Dimanganese boride (Mn2B) is a metal, with no band gap.

With a band gap of approximately 1.6 eV, Tl2Mn2O7 is a semiconductor.

With a band gap of around 2.21 eV, Cu2MnGeS4 is a semiconductor.

Take the band gap of manganous oxide (MnO) to be 3.6 eV.